Dy (effective value at T near half the Debye temperature, calorimetric) by measurement -> Debye temperature 155 K
Ba8Ni0.8Zn6.4Ge38.8 (resistivity) by measurement -> Debye temperature 300 K
Rh0.8Ru0.2 (from 1.4 to 4.2 K data, calorimetric) by measurement -> Debye temperature 455 K
Bi2Te3 (R-3m, from elastic moduli, extrapolated to 0 K, elastic) by measurement -> Debye temperature 165 K
Hg2Pt (tetragonal, from recoil-free fraction, in two-phase HgPt/Hg2Pt sample) by measurement -> Debye temperature 167 K
Mg2Al3 (β', calorimetric) by measurement -> Debye temperature 351 K
La (calorimetric) by measurement -> Debye temperature 140 K
ZrB2 (P6/mmm) by measurement -> Debye temperature 585 K
MnFeP0.5As0.4Si0.1 (from temperature dependence of average isomer shift) by measurement -> Debye temperature 350 K
La (β) by measurement -> Debye temperature 139 K
TiH1.76 (calorimetric) by measurement -> Debye temperature 293 K
Si (300 K) by measurement -> Debye temperature 689 K
Fe (α, from data between half the Debye temperature and the Debye temperature, calorimetric) by measurement -> Debye temperature 400 K
Hf (from heat capacity near T = half theta, calorimetric) by measurement -> Debye temperature 195 K
Br2 (solid, valid for 0-20 K, calorimetric) by measurement -> Debye temperature 111 K
Ni (Fm-3m, fcc, calorimetric, 298 K) by measurement -> Debye temperature 345 K
ZnGeP2 (I-42d, chalcopyrite, 0 K value, calorimetric) by measurement -> Debye temperature 428 K
Al (from low-temperature elastic constants, elastic, 0 K) by measurement -> Debye temperature 426 K
Mo3Ir (A15) by measurement -> Debye temperature 452 K
HgS (extrapolated to 0 K, calorimetric) by measurement -> Debye temperature 152 K
Sn (Fd-3m, α, diamond structure) by measurement -> Debye temperature 230 K
Fe3O4 (above Verwey transition, calorimetric, 140 K) by measurement -> Debye temperature 571 K
PbF2 (cubic) by measurement -> Debye temperature 225 K
Ba8Pt2.7Ge41.8 (type-I clathrate, from thermal expansion) by measurement -> Debye temperature 231 K